## Pt (ideal pure strain-free limit, residual resistivity subtracted, 273 K)
Lab-measured results
resistivity: 9.81 μΩ cm